formula	melting point (lab-measured) [°C]
MnF2	900
Cr2B (hexagonal)	1850
Sb2S3	550.5
Al2O3 (trigonal)	2072
FeCl3	307
H3PO3	74
Xe (Fm-3m, fcc)	-112
H2Te	-48